AsI3(S8)3 is a semiconductor. Its bandgap is 2.31 eV. La2IOs2 is a metal, with no bandgap. CdI2 has a 3.5 eV bandgap. For LiI, the bandgap is around 6.1 eV.